Laboratory data

Researchers measured ZrO2 (ceramic, engineering ceramic) and found that its Young's modulus is 200 GPa. Researchers measured CsBr (polycrystal, Hill average computed from single-crystal elastic constants, 220 K) and found that its Young's modulus is 23.4 GPa. When W2C (hexagonal) is measured, the Young's modulus is 428 GPa. Researchers measured ZrC and found that its Young's modulus is 407 GPa. Researchers measured Re (773 K) and found that its Young's modulus is 379 GPa. Researchers measured ZnS (F-43m, zinc blende, along [100]) and found that its Young's modulus is 48.8 GPa. When CrN (Fm-3m, B1-NaCl) is measured, the Young's modulus is 400 GPa. Researchers measured Ir (annealed, 298 K) and found that its Young's modulus is 510 GPa.